Experimental results

According to lab measurements, TbMn2O5 (Pbam, improper, magnetically induced) has a ferroelectric Curie temperature of 38 K.
According to lab measurements, BiFeO3 (approximate) has a ferroelectric Curie temperature of 1123 K.